Experimental results

By experiment, one obtains for YFe6Sn6 (orthorhombic, transferred field at 1/3 of the Sn nuclei; the other 2/3 see no field, for Sn, 298 K) a hyperfine field of 24.6 T.
Measurements on Li0.37Zn0.2Ni0.06Fe2.37O4 (Fd-3m, spinel, octahedral B site, for Fe) yield a hyperfine field of 40.7 T.
By experiment, one obtains for La0.75Ca0.25Mn0.955Fe0.045O3 (third sextet, average of distribution, for Fe, 4.2 K) a hyperfine field of 44 T.
Measurements on Fe3O4 (Cc, monoclinic Cc, octahedral Fe2+-like sites, average of 5, below Verwey transition, for Fe) yield a hyperfine field of 50.32 T.
By experiment, one obtains for Fe1.95Ge (P63/mmc, β, B8_2, 2c site, for Fe, 300 K) a hyperfine field of 21.8 T.
Measurements on La2Co14B (16k2 site, for Co, in the basal plane, 4.2 K) yield a hyperfine field of 10.81 T.
By experiment, one obtains for RbFeF3 (powder, site II, stress-free, for Fe, 42 K) a hyperfine field of 20.5 T.
By experiment, one obtains for FePO4 (Cmcm, powder, ε, orthorhombic CrVO4 type, for Fe, 4.2 K) a hyperfine field of 51.65 T.
By experiment, one obtains for Fe2O3 (R-3c, hematite, minor natural hematite phase in bentonite, fitted sextet, for Fe, 298 K) a hyperfine field of 51 T.
By experiment, one obtains for Ce3Fe25Cr4 (Fe site type 3, for Fe, 4.2 K) a hyperfine field of 19.5 T.
Measurements on Y3Al0.2Cr0.2Fe4.6O12 (Ia-3d, powder, garnet, octahedral (a) site, for Fe, 298 K) yield a hyperfine field of 48.2 T.
By experiment, one obtains for Ca0.5La0.5FeO2.701 (powder, perovskite, octahedral Fe3+, S=5/2, 25% component, for Fe) a hyperfine field of 49.81 T.
Measurements on Fe (dilute impurity in iron host, for Eu) yield a hyperfine field of 148 T.
Measurements on Fe2O3 (β, one of two Fe sites, for Fe, 4.2 K) yield a hyperfine field of 49.6 T.
By experiment, one obtains for FeOOH (α, for Fe, 77 K) a hyperfine field of 50.4 T.
Measurements on EuS (ferromagnetic state, for Eu) yield a hyperfine field of 33.44 T.
By experiment, one obtains for Pr2Fe17 (R-3m, Th2Zn17 type, 9d site, second of two inequivalent sextets, for Fe, 85 K) a hyperfine field of 30.6 T.
By experiment, one obtains for Sm3Fe5O12 (garnet, tetrahedral d site, for Fe, 295 K) a hyperfine field of 40.7 T.
Measurements on Ir0.01Fe0.99 (at dilute 189Os from decay of 189Ir in iron matrix, weighted average, for Os) yield a hyperfine field of 111.5 T.
By experiment, one obtains for CeCo3.2Ni0.8B (2c site, for Co, 4.2 K) a hyperfine field of 0.25 T.
By experiment, one obtains for Fe3O4 (magnetite, tetrahedral Fe3+ site, slag in geopolymer, for Fe) a hyperfine field of 48.1 T.
Measurements on Fe2.91Sn0.09O4 (powder, spinel, tetrahedral A site, 55 nm particles, for Fe, 300 K) yield a hyperfine field of 49.1 T.
By experiment, one obtains for NdSb (for Nd) a hyperfine field of 292 T.
Measurements on BaCr2Fe10O19 (P63/mmc, magnetoplumbite, 2b site, for Fe, 298 K) yield a hyperfine field of 40.6 T.
By experiment, one obtains for MnFeF5(H2O)2 (powder, inverse weberite, Fe3+ site, for Fe, 4.2 K) a hyperfine field of 53.4 T.
Measurements on Fe0.26TaS2 (for Fe) yield a hyperfine field of 11.2 T.
By experiment, one obtains for Fe2O3 (R-3c, hematite, ambient pressure, for Fe) a hyperfine field of 51.4 T.
Measurements on SmFeAsO (polycrystal, for Fe, 4.2 K) yield a hyperfine field of 5.16 T.
Measurements on Fe (for Fe) yield a hyperfine field of 33.2 T.
Measurements on GdCo2 (dilute 140Ce probe on Gd site, for Ce, 8 K) yield a hyperfine field of 24.6 T.
By experiment, one obtains for Fe0.35V2O5 (C2/m, powder, θ, component 2, relaxation model fit, for Fe, 4.2 K) a hyperfine field of 38.5 T.
Measurements on BaFe10.5Mn1.5O19 (powder, hexaferrite, 12k site, component 2, for Fe, 300 K) yield a hyperfine field of 39.2 T.